Values from experiment

Al2O3 (at 5800 nm, sapphire) | measured | refractive index 1.586
Sb (at 589 nm) | measured | refractive index 3.04
BaSO4 (at 589 nm) | measured | refractive index 1.636
Sb2O3 (powder) | measured | refractive index 2.1
NH4Al(SO4)2(H2O)12 (at 656 nm, alum, 288 to 294 K) | measured | refractive index 1.4569
SiO2 (amorphous, film, CO2-laser CVD at 300 C, 1.5 Torr silane) | measured | refractive index 1.453
H2O (P63/mmc, at 400 nm, ice Ih, 233 K) | measured | refractive index 1.3206
LiRbPt(CN)4(H2O)3 (at 589 nm, greatest principal value) | measured | refractive index 1.931
CaB2O4(H2O)4 (at 589 nm, frolovite, greatest principal value) | measured | refractive index 1.586
La2O2S (P-3m1, 1% Nd-doped, approximate) | measured | refractive index 2.16
ZnS (transparency range) | measured | refractive index 2.29
TiO2 (P42/mnm, powder, rutile, mean index of pigment) | measured | refractive index 2.76
Ba2NaNb5O15 (at 1060 nm, least principal value) | measured | refractive index 2.175
Ca2FeMn4Zn2Si2O10(OH)8 (C2, at 589 nm, franklinfurnaceite, middle principal value) | measured | refractive index 1.798
Na6(SO4)2CO3 (at 589 nm, least principal value) | measured | refractive index 1.45
TiO2 (I41/amd, at 535 nm, anatase, in the basal plane) | measured | refractive index 2.6066
Te (n_infinity, electronic long-wavelength limit, in the basal plane) | measured | refractive index 4.778
GaN (P63mc, wurtzite, at photon energy near the band gap, 298 K) | measured | refractive index 2.8
PbCO3 (Pnma, at 589 nm, cerussite, greatest principal value) | measured | refractive index 2.076
BaF2 (at 1010 nm) | measured | refractive index 1.468
KReO4 (I41/a, at 589 nm, along c) | measured | refractive index 1.675
Si3N4 (amorphous, at 413.3 nm, noncrystalline) | measured | refractive index 2.066
KAlSi3O8 (at 589 nm, orthoclase, natural yellow crystal, greatest principal value) | measured | refractive index 1.527
Fe2(TeO3)2(SO4)(H2O)3 (Pna21, at 589 nm, poughite, middle principal value) | measured | refractive index 1.985
NaClO4 (at 589 nm, orthorhombic, single index listed) | measured | refractive index 1.4617
LiSrAlF6 (Cr-doped, in 780-1010 nm laser range) | measured | refractive index 1.41
PbTe (at 248 nm) | measured | refractive index 0.72
NaF (at 219 nm) | measured | refractive index 1.3665
Fe2As4O9 (at 589 nm, karibibite, least principal value) | measured | refractive index 1.96
Cu (at 400 nm) | measured | refractive index 1.48
GaAs (at 1030 nm) | measured | refractive index 3.49
Ca1.996Mn0.012Mg0.012Al2.001Fe0.990Ti0.004Si2.984O12(OH) (at 589 nm, epidote, natural, middle principal value) | measured | refractive index 1.771